Laboratory data

EuSe (Fm-3m, 4f-5d transition, optical absorption) by measurement -> pressure slope of the gap -84 meV/GPa
InP by measurement -> pressure slope of the gap 88 meV/GPa
InSb (direct) by measurement -> pressure slope of the gap 157 meV/GPa
GaSb (direct gap) by measurement -> pressure slope of the gap 140 meV/GPa
SmS (Fm-3m, NaCl type, 4f to 5d-6s gap, semiconducting phase below 6.5 kbar) by measurement -> pressure slope of the gap -100 meV/GPa
ZnS (F-43m, zinc-blende, direct gap, linear coefficient of quadratic fit, optical absorption, 298 K) by measurement -> pressure slope of the gap 67.2 meV/GPa
GaN by measurement -> pressure slope of the gap 39 meV/GPa
Si (indirect) by measurement -> pressure slope of the gap -14 meV/GPa
Si (Fd-3m, diamond, 290 K) by measurement -> pressure slope of the gap -14 meV/GPa
RbBr (Fm-3m, NaCl structure, from shift of lowest exciton absorption peak, up to 3 kbar, UV absorption under pressure) by measurement -> pressure slope of the gap 179 meV/GPa
GaAs (film, direct gap, high-purity n-type, 0-40 kbar, photoluminescence and excitation spectroscopy, 4.2 K) by measurement -> pressure slope of the gap 107.3 meV/GPa
Zn0.7Mn0.3Te (direct gap, linear coefficient of quadratic fit) by measurement -> pressure slope of the gap 82 meV/GPa
GaP (indirect, valence band to X minimum) by measurement -> pressure slope of the gap -10 meV/GPa
InAs (F-43m, zincblende, direct gap) by measurement -> pressure slope of the gap 98 meV/GPa
GaSb (F-43m, zincblende, direct gap) by measurement -> pressure slope of the gap 140 meV/GPa
GaP (indirect gap, valence Gamma to conduction X) by measurement -> pressure slope of the gap -11 meV/GPa
EuO (Fm-3m, 4f-5d transition, optical absorption) by measurement -> pressure slope of the gap -44 meV/GPa
As2Se3 (optical gap, hydrostatic, 298 K) by measurement -> pressure slope of the gap -140 meV/GPa
Te (electrical measurements, to 2 kbar) by measurement -> pressure slope of the gap -160 meV/GPa
InSb (direct gap, approximate value) by measurement -> pressure slope of the gap 150 meV/GPa
Cd0.5Zn0.5S by measurement -> pressure slope of the gap 53 meV/GPa
HgTe (negative (inverted) Gamma6-Gamma8 gap, p-type, quantum oscillations under pressure, 1.7 K) by measurement -> pressure slope of the gap 80 meV/GPa
GaAs (F-43m, (000) minimum) by measurement -> pressure slope of the gap 125 meV/GPa
As2Se3 (absorption edge shift at 2.10 eV photon energy, optical absorption edge, 80 K) by measurement -> pressure slope of the gap -100 meV/GPa
GaN (P63mc, wurtzite, direct gap, from exciton emission, linear term of quadratic fit, photoluminescence, 300 K) by measurement -> pressure slope of the gap 47 meV/GPa
CdTe (direct gap E0) by measurement -> pressure slope of the gap 80 meV/GPa
ZnSe (direct gap E0) by measurement -> pressure slope of the gap 70 meV/GPa
GaAs (F-43m, zincblende, direct gap, linear term of quadratic fit, optical absorption edge fit, 300 K) by measurement -> pressure slope of the gap 115 meV/GPa
TlInSe1.7S0.3 (TlSe type, indirect gap, optical absorption) by measurement -> pressure slope of the gap -137 meV/GPa
GaSb by measurement -> pressure slope of the gap 147 meV/GPa
TlInSe1.5S0.5 (TlSe type, indirect gap, optical absorption) by measurement -> pressure slope of the gap -130 meV/GPa
ZnS (direct gap E0) by measurement -> pressure slope of the gap 63 meV/GPa